Measured properties

[measured] SnF4(BrF3)2 (relative to β-Sn, for Sn): isomer shift = -3 mm/s
[measured] SnBr2 (relative to SnO2; center shift, for Sn, 77 K): isomer shift = 3.92 mm/s
[measured] Ta (dilute 57Fe impurity in host metal, relative to metallic iron, for Fe, 298 K): isomer shift = 0.022 mm/s
[measured] FeF3 (against metallic iron, for Fe, 296.5 K): isomer shift = 0.489 mm/s
[measured] AuSe (powder, β, against Pt metal source, Au(I) site, side-by-side doublet fit, minor α-AuSe and Au impurity, for Au): isomer shift = 0.55 mm/s
[measured] Fe2F5(H2O)7 (relative to iron metal; Fe(III) site, Fe(H2O)F5, for Fe, 300 K): isomer shift = 0.44 mm/s
[measured] Cs2TeBr6 (against 125I/Cu, for Te, 80 K): isomer shift = 1.8 mm/s
[measured] Sr0.95Ca0.05Fe0.5Co0.5O2.67 (cubic perovskite, against alpha-Fe, doublet B of three-doublet fit, for Fe, 298 K): isomer shift = 0.06 mm/s